Reported measurements

Experiments find that Cu2Cl(OH)3 (at 589 nm, atacamite) has a birefringence of 0.047.

Experiments find that ZrSiO4 (I41/amd, at 589 nm, zircon, high (non-metamict) type, natural gem) has a birefringence of 0.059.

Experiment gives Na2Mg(SO4)2(H2O)4 (at 589 nm, bloedite) a birefringence of 0.004.

Experiment gives LiB3O5 (approximate) a birefringence of 0.045.

Experiment gives Al2Si4O10(OH)2 (at 589 nm, pyrophyllite) a birefringence of 0.05.

Experiments find that KMg3AlSi3O10(OH)2 (phlogopite) has a birefringence of 0.044.

Experiment gives CaCO3 (at 589 nm, aragonite, biaxial, gamma minus alpha) a birefringence of 0.155.

Experiment gives ZrSiO4 (I41/amd, at 589 nm, zircon) a birefringence of 0.058.

Experiments find that Al2O3 (R-3c, corundum, ruby, natural gem) has a birefringence of 0.008.

Experiment gives Fe2(SO4)3(H2O)9 (at 589 nm, coquimbite) a birefringence of 0.006.

Experiment gives Fe2Al4(SiO4)2O2(OH)4 (chloritoid) a birefringence of 0.01.

Experiment gives Al2O3 (R-3c, at 589 nm, corundum, sapphire gem) a birefringence of 0.008.